Laboratory data

V2Hf0.5Zr0.5H2.15 (Fd-3m, powder, C15 cubic Laves, 298 K) was studied experimentally, and its unit cell equals a = 7.68 Å. As measured, Si (cubic) is found to have a unit cell of a = 5.43 Å. As measured, U0.8Pu0.2O2 (Fm-3m, fluorite) is found to have a unit cell of a = 5.456 Å. As measured, FeS (P4/nmm, PbO structure) is found to have a unit cell of a = 3.68 Å, c = 5.031 Å. PrBrH2 (R-3m) was studied experimentally, and its unit cell equals a = 3.953 Å, c = 31.397 Å. As measured, Mg5Si6 (β″) is found to have a unit cell of a = 15.16 Å, b = 4.05 Å, c = 6.74 Å. As measured, Tb2SnS5 (orthorhombic, alternative setting, a and b interchanged) is found to have a unit cell of a = 11.15 Å, b = 7.75 Å, c = 3.87 Å. As measured, Mg17La2 (P63/mmc, Ni17Th2 type) is found to have a unit cell of c = 10.27 Å. Co2ZrSn (Heusler) was studied experimentally, and its unit cell equals a = 6.254 Å. LaSi2 was studied experimentally, and its unit cell equals a = 4.31 Å. LiCoPO4 (powder, hydrothermal from CoCl2, carbon-containing powder, annealed 700 C) was studied experimentally, and its unit cell equals b = 5.929 Å. NpCl3 (P63/m, Y(OH)3 type) was studied experimentally, and its unit cell equals a = 7.42 Å, c = 4.281 Å. BaS (Fm-3m, NaCl type (B1)) was studied experimentally, and its unit cell equals a = 6.36 Å. YBa2Cu3O7 (orthorhombic, oxygen content 7-δ) was studied experimentally, and its unit cell equals a = 3.82 Å, b = 3.88 Å, c = 11.68 Å. As measured, NpRe2 (P63/mmc, MgZn2 type) is found to have a unit cell of a = 5.38 Å, c = 8.77 Å. SrTiO3 (Pm-3m, cubic perovskite, above 105 K) was studied experimentally, and its unit cell equals a = 3.905 Å. LaDyPbSi2S8 (trigonal) was studied experimentally, and its unit cell equals a = 8.944 Å, c = 26.483 Å. As measured, NaNbO3 (tetragonal, 2x2x4 perovskite supercell, 833 K) is found to have a unit cell of a = 7.866 Å, c = 15.76 Å. As measured, Mg1.5Mn0.5Ni (Pm-3m, powder, cubic CsCl type, nanocrystalline, mechanically alloyed and annealed) is found to have a unit cell of a = 3.137 Å. Mg2Al4Si5O18 (α-indialite (high-temperature hexagonal, beryl type)) was studied experimentally, and its unit cell equals a = 9.782 Å, c = 9.365 Å. Ba4SiSb2Se11 (orthorhombic) was studied experimentally, and its unit cell equals a = 9.398 Å, b = 25.719 Å, c = 8.775 Å. As measured, Bi2S3 (orthorhombic) is found to have a unit cell of a = 11.17 Å, b = 11.319 Å, c = 3.992 Å. Zr2Si was studied experimentally, and its unit cell equals a = 6.57 Å. As measured, K3SiF7 (P4/mbm, K3SiF7 type) is found to have a unit cell of a = 7.74 Å, c = 5.564 Å.